Values from experiment

According to lab measurements, Li2CrO4 has a melting point of 485 °C. According to lab measurements, Pd (ccp) has a melting point of 1550 °C. In the laboratory, H2S5 shows a melting point of -50 °C. According to lab measurements, USi3 (incongruent, peritectic) has a melting point of 1510 °C.